Measured properties

## Si (donor, boron-doped silicon, for FeB pair)
Measured results
defect level above the valence band: 0.1 eV

## Ge (reported as acceptor, for Mn)
Measured results
defect level above the valence band: 0.16 eV

## Si (acceptor, low doping, for B)
Measured results
defect level above the valence band: 0.045 eV

## Si (donor, substitutional, for Ag)
Measured results
defect level above the valence band: 0.37 eV

## SiC (4H, Al impurity, p-type, attribution by the authors, for Al)
Measured results
defect level above the valence band: 0.2 eV

## Si (acceptor, defect configuration uncertain, for Ni)
Measured results
defect level above the valence band: 0.18 eV

## Si (acceptor, for Al)
Measured results
defect level above the valence band: 0.062 eV

## CdTe (donor, isolated Fe impurity, for Fe)
Measured results
defect level above the valence band: 0.6 eV